{"formula": "ZnO (film, 2.5e+20 carriers per cm³, B-doped, 0.5 wt.% dopant in source pellet, deposited at 220 C, Hall)", "source": "measured", "electron mobility [cm²/(V s)]": 48}